{"formula": "LiAl0.375Mn1.625O4 (spinel, chemical diffusion, partly delithiated electrode at 4.05 V, for Li)", "source": "lab-measured", "diffusion coefficient [cm²/s]": 4.4e-12}